Reported measurements

Ho (hexagonal, 293 K) | experimental | density 8.8 g/cm³
ZrB12 (fcc) | experimental | density 3.63 g/cm³